- La2CuO4 (orthorhombic, slightly oxygen deficient, prepared in air at 1100 C): magnetic order (lab-measured) antiferromagnetic
- In0.93Mn0.07As (p-type): magnetic order (lab-measured) ferromagnetic
- Ca2MnO4: magnetic order (lab-measured) antiferromagnetic
- FeO (rock salt): magnetic order (lab-measured) antiferromagnetic
- TbMn2O5: magnetic order (lab-measured) antiferromagnetic
- Sr2NiReO6 (perovskite): magnetic order (lab-measured) antiferromagnetic
- RuSr2GdCu2O8 (P4/mmm, Ru spins, predominantly antiferromagnetic with small ferromagnetic component; Gd spins also antiferromagnetic): magnetic order (lab-measured) antiferromagnetic
- YVO3 (perovskite, G-type below 77 K): magnetic order (lab-measured) antiferromagnetic
- LiCrS2: magnetic order (lab-measured) antiferromagnetic
- Cs2MnCl4 (I4/mmm, tetragonal): magnetic order (lab-measured) antiferromagnetic
- CrCl2 (rutile-type): magnetic order (lab-measured) antiferromagnetic
- Ca2FeMnO5 (Gy-type): magnetic order (lab-measured) antiferromagnetic
- CeRh2Si2 (ThCr2Si2 type): magnetic order (lab-measured) antiferromagnetic
- CoSO4 (α, four-sublattice canted): magnetic order (lab-measured) antiferromagnetic
- FeCr2S4 (Fd-3m, spinel): magnetic order (lab-measured) ferrimagnetic
- Mn3CuN (antiperovskite): magnetic order (lab-measured) ferrimagnetic
- MnF2 (can show weak ferromagnetism from canting): magnetic order (lab-measured) antiferromagnetic
- GdFeO3 (orthorhombic perovskite): magnetic order (lab-measured) antiferromagnetic
- SeNiO3 (Pnma, polycrystal, orthorhombically distorted perovskite): magnetic order (lab-measured) antiferromagnetic
- Er2PdSi3 (P6/mmm, AlB2-derived hexagonal): magnetic order (lab-measured) antiferromagnetic
- DyBa2Cu3O7 (powder, Dy sublattice, moments along c): magnetic order (lab-measured) antiferromagnetic
- Ni (Heisenberg): magnetic order (lab-measured) ferromagnetic
- CuO (monoclinic): magnetic order (lab-measured) antiferromagnetic
- CuCl2: magnetic order (lab-measured) antiferromagnetic
- NpPt (Cmcm, CrB type): magnetic order (lab-measured) antiferromagnetic
- Fe3BO6 (canted, weak ferromagnetic moment): magnetic order (lab-measured) antiferromagnetic
- CrI3 (bulk, out-of-plane easy axis): magnetic order (lab-measured) ferromagnetic
- Ce2RhIn7.9Sn0.1: magnetic order (lab-measured) antiferromagnetic
- Ca2FeMoO6 (B-site ordered perovskite): magnetic order (lab-measured) ferrimagnetic
- Ba2LiOsO6 (cubic B-site ordered double perovskite): magnetic order (lab-measured) antiferromagnetic
- Mn6N5: magnetic order (lab-measured) antiferromagnetic
- PdMnSb (F-43m, C1_b half-Heusler): magnetic order (lab-measured) ferromagnetic